compound	Curie temperature (lab-measured) [K]
Rh2NiGe	113
Ba2Ni2Fe12O22 (R-3m, Y-type hexaferrite)	660
YFe2 (Laves phase, crystalline compound)	535
CoCr2O4 (spinel)	95
GdNi2 (crystalline)	81
Fe (bcc (alpha))	1040
MnCo0.98Zr0.02Ge (Pnma, orthorhombic TiNiSi-type, on heating, 100 Oe; coincides with first-order structural transition)	274
Tm (P63/mmc, hcp)	32
NpB2 (polycrystal, hexagonal)	100
Y2GdFe5O12 (Ia-3d, polycrystal, garnet)	560
Pr0.8Ho0.2Ni	19
ZnSiAs2 (I-42d, chalcopyrite, doped with 1 wt% Mn, magnetically inhomogeneous, in 50 kOe)	325
Ni3Al (Pm-3m, L1_2, approximate value, doped with 0.2 at.% B)	50
Pr0.82Gd0.18B4 (antiferromagnetic below 7.5 K)	19
Fe4(Fe(CN)6)3 (Prussian Blue)	5.5
Fe0.49Rh0.51	667
Mn1.02Co0.98Ge (first-order magnetostructural transition, in 0.1 T)	338
FePd (P4/mmm, L1_0)	749
Rb0.82Mn(Fe(CN)6)0.94(H2O)1 (powder, low-temperature phase, orthorhombic)	11
KV(Cr(CN)6)(H2O)2	376
Gd2PtSi3 (AlB2-derived hexagonal)	24
Pr0.5Sr0.5CoO3 (rhombohedral perovskite)	230
Ni54.33Mn21.37Ga24.30 (powder, on heating, after ordering anneal, in martensitic state)	315
NdNi1.20Al0.80 (P-62m, Fe2P type)	17
Fe2C	653
Dy	86
Ni41Co9Mn32Ga16In2 (martensite, nominal composition)	245
Fe0.5Cu0.5Cr2S4 (spinel)	360
RbMnFe(CN)6 (powder, low-temperature tetragonal)	11
YCo5 (P6/mmm, CaCu5 type)	995
ErRh4B4	0.93
Pr0.67Sr0.33MnO3 (approximate)	287